GdSi2 (approximate, for Gd, 50 to 300 K) by measurement -> effective paramagnetic moment 7.8 μB
Si0.97Mn0.03C (polycrystal, 3C, for Mn) by measurement -> effective paramagnetic moment 1.19 μB
GdB4 (for Gd) by measurement -> effective paramagnetic moment 8.1 μB
Tb0.4Y0.6Ni2B2C (for Tb, along c) by measurement -> effective paramagnetic moment 9.75 μB
CeSb (Fm-3m, NaCl type, for Ce) by measurement -> effective paramagnetic moment 2.56 μB
Cs2TbO3 (Cs2PbO3 type, for Tb) by measurement -> effective paramagnetic moment 7.3 μB
GdPd (Cmcm, CrB type, for Gd) by measurement -> effective paramagnetic moment 8.2 μB
PrFeO3 (Pnma, for Pr) by measurement -> effective paramagnetic moment 3.6 μB
Ce (powder, from chi*T at this temperature, for Ce, 90 K) by measurement -> effective paramagnetic moment 1.8 μB
Er (P63/mmc, hcp, Curie-Weiss fit above 195 K, for Er) by measurement -> effective paramagnetic moment 9.9 μB
Co2AlO4 (spinel, for Co) by measurement -> effective paramagnetic moment 4.14 μB
V5O9 (between Neel temperature and metal-insulator transition, for V) by measurement -> effective paramagnetic moment 0.674 μB
GdIr4B4 (P42/n, NdCo4B4 type, for Gd) by measurement -> effective paramagnetic moment 8.07 μB
Ce0.4Nd0.6Al2 (average over both rare-earth atoms) by measurement -> effective paramagnetic moment 3.21 μB
CeRu2Si2 (for Ce) by measurement -> effective paramagnetic moment 2.27 μB
KIrF6 (for Ir, 298 K) by measurement -> effective paramagnetic moment 1.18 μB